Ni (high-energy term of two-exponential fit, for Ni, 879 to 1673 K) by measurement -> diffusion prefactor D0 1350 cm²/s
Au0.51Cd0.49 (for Au, 713 to 823 K) by measurement -> diffusion prefactor D0 0.61 cm²/s
SiO2 (amorphous, for B) by measurement -> diffusion prefactor D0 7.23e-06 cm²/s
Ni(OH)2 (powder, tritium tracer, lattice diffusion, for H, 323 to 447 K) by measurement -> diffusion prefactor D0 1.9e-07 cm²/s